LiTaO3 (along a) was studied experimentally, and its transverse speed of sound equals 4.22 km/s. As measured, Nb is found to have a transverse speed of sound of 2.11 km/s. As measured, SiO2 (amorphous, fused quartz) is found to have a transverse speed of sound of 3.76 km/s. As measured, NH4Al(SO4)2(H2O)12 (cubic, Hill average of single-crystal constants, 298 K) is found to have a transverse speed of sound of 2.17 km/s. MgO (isotropic average from single-crystal moduli, 1800 K) was studied experimentally, and its transverse speed of sound equals 5.31 km/s. TiO2 (P42/mnm, rutile, polarised along [001], along [100], 293 K) was studied experimentally, and its transverse speed of sound equals 5.424 km/s. As measured, CaCO3 (R-3c, calcite, displacement along [10-10], along [-12-10]) is found to have a transverse speed of sound of 4.71 km/s. Na2Al2Si3O10(H2O)2 (natrolite, quasi-shear, displacement in (010) plane, along [101]) was studied experimentally, and its transverse speed of sound equals 3.93 km/s. Al (polycrystal, commercial-purity foil, above 99%) was studied experimentally, and its transverse speed of sound equals 3.13 km/s. As measured, KAlSi3O8 (orthoclase, mean value for mineral) is found to have a transverse speed of sound of 3.07 km/s. As measured, Cu0.7Zn0.3 (yellow brass) is found to have a transverse speed of sound of 2.1 km/s. As measured, Ni (cubic, along [111]) is found to have a transverse speed of sound of 2.97 km/s.